Experimental results

- Au0.75Cu0.25 (solidus, on cooling): melting point (lab-measured) 916 °C
- NaOH(H2O): melting point (lab-measured) 58 °C
- Sb2O3 (orthorhombic): melting point (lab-measured) 655 °C
- LiSn: melting point (lab-measured) 485 °C
- Na2In2SiS6 (monoclinic, congruent, approximate): melting point (lab-measured) 763 °C
- BaCoF4: melting point (lab-measured) 855 °C
- Sm2O3 (monoclinic): melting point (lab-measured) 2300 °C
- Ir: melting point (lab-measured) 2460 °C
- ZrI4 (sublimes at 1 atm, melts under pressure): melting point (lab-measured) 499 °C
- Tl2Ge2S5: melting point (lab-measured) 596 °C
- Cu (Fm-3m, polycrystal, fcc, tough-pitch copper, 99.95% Cu): melting point (lab-measured) 1080 °C
- Al3Ni (incongruent (peritectic), Ni contained 1.9% Co): melting point (lab-measured) 842 °C
- LiNaSO4: melting point (lab-measured) 615 °C
- Ca3Si2O7 (rankinite): melting point (lab-measured) 1480 °C
- TiNi (Ti-55 wt% Ni, nominally equiatomic): melting point (lab-measured) 1310 °C
- PbS (galena): melting point (lab-measured) 1120 °C
- Tl2HgI4: melting point (lab-measured) 318 °C
- K2S2 (incongruent): melting point (lab-measured) 475 °C
- Na2GeO3: melting point (lab-measured) 1080 °C
- Al2Se3 (congruent, approximate): melting point (lab-measured) 950 °C
- KGd(WO4)2: melting point (lab-measured) 1080 °C
- MgO (ceramic, 99.1% purity): melting point (lab-measured) 2790 °C
- Al2O3: melting point (lab-measured) 2100 °C
- HgS (black, cubic): melting point (lab-measured) 850 °C
- ZnSe (maximum melting point): melting point (lab-measured) 1530 °C
- Er5S7: melting point (lab-measured) 1620 °C
- Mo (bcc): melting point (lab-measured) 2620 °C
- TiBe12: melting point (lab-measured) 1540 °C
- CrO2F2 (sublimes at 29.6 C): melting point (lab-measured) 32 °C
- NH4IBr2: melting point (lab-measured) 198 °C
- Mo3Os: melting point (lab-measured) 2400 °C
- Li4SiO4: melting point (lab-measured) 1260 °C